formula	density (lab-measured) [kg/m³]
Be (α hcp, 293 K)	1848
Ni(OH)2 (P-3m1, β)	3850